Values from experiment

NbO2 | measured | standard entropy 55 J/(mol K)
Os (298.15 K) | measured | standard entropy 32.635 J/(mol K)
MnO (298.15 K) | measured | standard entropy 59.71 J/(mol K)
CaCO3 (298.15 K) | measured | standard entropy 92.9 J/(mol K)
BeO (P63mc, wurtzite, 298 K) | measured | standard entropy 14.1 J/(mol K)
CoO (298.15 K) | measured | standard entropy 52.97 J/(mol K)
TiH2 (298 K) | measured | standard entropy 30 J/(mol K)
Hg2F2 (I4/mmm, 298.15 K) | measured | standard entropy 160.7 J/(mol K)
YN (298 K) | measured | standard entropy 37.7 J/(mol K)
InF3 (298 K) | measured | standard entropy 110 J/(mol K)
MgCr2O4 (cubic) | measured | standard entropy 119 J/(mol K)
As2O5 | measured | standard entropy 106.2 J/(mol K)
YF3 (298 K) | measured | standard entropy 88.7 J/(mol K)
Yb (298 K) | measured | standard entropy 60 J/(mol K)
NH4Cl (solid, 298.15 K) | measured | standard entropy 94.86 J/(mol K)
Cu2S (298 K) | measured | standard entropy 120.92 J/(mol K)
NaAlO2 (Pna21, 298 K) | measured | standard entropy 70.7 J/(mol K)
BiCl3 (298 K) | measured | standard entropy 189.5 J/(mol K)
Hg2SO4 (298 K) | measured | standard entropy 200.7 J/(mol K)
Ca(VO3)2 (298 K) | measured | standard entropy 179.1 J/(mol K)
Fe3C (298 K) | measured | standard entropy 104.6 J/(mol K)
Mg (298 K) | measured | standard entropy 32.71 J/(mol K)
S (Fddd, orthorhombic, 298 K) | measured | standard entropy 31.88 J/(mol K)
Hg2SO4 (298 K) | measured | standard entropy 200.75 J/(mol K)
Nb2O5 (monoclinic, 298 K) | measured | standard entropy 137 J/(mol K)
Sr(IO3)2(H2O) | measured | standard entropy 292 J/(mol K)
Li2O (Fm-3m, CaF2 type, 298 K) | measured | standard entropy 37.9 J/(mol K)
NH4F (P63mc, wurtzite type (B4), 298 K) | measured | standard entropy 71.96 J/(mol K)
CuSO4(H2O)5 (298.15 K) | measured | standard entropy 301.7 J/(mol K)
FeV2O4 (298 K) | measured | standard entropy 157 J/(mol K)
CoBr2 (298 K) | measured | standard entropy 134 J/(mol K)
BeF2 (298 K) | measured | standard entropy 53.38 J/(mol K)